Values from experiment

Researchers measured C (Fd-3m, diamond, indenter tip) and found that its Young's modulus is 1140 GPa. When C (Fd-3m, diamond, 298 K) is measured, the Young's modulus is 1040 GPa. Researchers measured Au (fibre or wire) and found that its Young's modulus is 80 GPa. When SiC (typical for reinforcement particles) is measured, the Young's modulus is 450 GPa.